Experimental results

| composition | melting point [°C], measured |
|---|---|
| LuB66 (cubic) | 2100 |
| InP | 1060 |
| RaCl2 | 900 |
| CsI3 | 215 |
| Sc2(SO4)3 (approximate, decomposition likely) | 990 |
| Bi2S3 (orthorhombic) | 777 |
| SnTi3 | 1670 |
| MnTe6O13 (approximate, incongruent, TeO2 separates from 680 C) | 700 |